Laboratory data

Experiment gives Si (intrinsic) a hole mobility of 450 cm²/(V s).
Experiment gives IrSb3 (Im-3, 2.4e+19 carriers per cm³, skutterudite, p-type, 298 K) a hole mobility of 1046 cm²/(V s).
Experiment gives Al0.33Ga0.67As (film, 1.6e+18 carriers per cm³, Be-implanted p-type, annealed 600 C 60 s, Hall, 298 K) a hole mobility of 73 cm²/(V s).
Experiments find that ZnO (film, Li-doped, p-type, solution-processed at 500 C) has a hole mobility of 0.918 cm²/(V s).
Experiments find that PbTe (approximate value, 298 K) has a hole mobility of 930 cm²/(V s).
Experiment gives GaAs (maximum (intrinsic or purest) value, 300 K) a hole mobility of 400 cm²/(V s).
Experiment gives C (film, diamond, B-doped CVD layer, 6.4e16 cm-3 boron, Hall, 215 K) a hole mobility of 2750 cm²/(V s).
Experiments find that AlSb has a hole mobility of 460 cm²/(V s).
Experiments find that Hg0.70Cd0.30Te (film, 6.1e+16 carriers per cm³, p-type, arsenic-doped MOCVD epitaxial layer, Hall, 77 K) has a hole mobility of 353 cm²/(V s).
Experiment gives ZnTe (film, 6e+19 carriers per cm³, p-type, N-doped epitaxial film, 77 K) a hole mobility of 2.6 cm²/(V s).
Experiment gives Mg0.10Zn0.90O (film, 2.4e+17 carriers per cm³, wurtzite, p-type, MOCVD film on sapphire) a hole mobility of 1.11 cm²/(V s).
Experiment gives SnTe (Fm-3m, rock salt, 300 K) a hole mobility of 1200 cm²/(V s).